Experimental results

LiInSe2 (at 650 nm, as-grown crystal, n_Z, greatest principal value) by measurement -> refractive index 2.4422
BaSnO3 (Pm-3m, at 400 nm, cubic perovskite) by measurement -> refractive index 2.2
NH4H2PO4 (at 486 nm, in the basal plane) by measurement -> refractive index 1.5314
MnCO3 (R-3c, at 589 nm, rhodochrosite, in the basal plane) by measurement -> refractive index 1.81
PbWO4 (at 589.2 nm) by measurement -> refractive index 2.2
Ge (at 2058.1 nm, 300 K) by measurement -> refractive index 4.1016
Al (at 443 nm) by measurement -> refractive index 0.598
Al2SiO5 (at 589 nm, sillimanite, least principal value) by measurement -> refractive index 1.6603
KNbO3 (at 632.8 nm, n3, least principal value) by measurement -> refractive index 2.1687
LiKSi2O5 (at 589 nm, greatest principal value) by measurement -> refractive index 1.54
BaF2 (at 10600 nm) by measurement -> refractive index 1.396
TiO2 (film, at 589 nm, sol-gel dip coating, crystalline) by measurement -> refractive index 2.25
Ca2SiO4 (Pnma, at 589 nm, γ (olivine type), least principal value) by measurement -> refractive index 1.642
Cs2Ca(VO3)4(H2O)5 (at 589 nm, orthorhombic, middle principal value) by measurement -> refractive index 1.76
NaBePO4 (at 589 nm, beryllonite, birefringent) by measurement -> refractive index 1.55
LiInSe2 (at 10000 nm, as-grown crystal, n_Z, greatest principal value) by measurement -> refractive index 2.2566
Ga (at 488 nm, labelled extraordinary ray) by measurement -> refractive index 0.84
As2S3 (amorphous, at 3000 nm) by measurement -> refractive index 2.395
NaClO3 (at 486 nm, cubic) by measurement -> refractive index 1.5216
TlBr (at 750 nm, cubic) by measurement -> refractive index 2.35
Se (at 1064 nm, trigonal (point group 32), along c, 296 K) by measurement -> refractive index 3.608
Bi2O3 (at 589 nm, α (bismite)) by measurement -> refractive index 2.42
CsCl (extrapolated to infinite wavelength, coordination number 8) by measurement -> refractive index 1.619
CaAl12O19 (β-Al2O3 type, greatest principal value) by measurement -> refractive index 1.757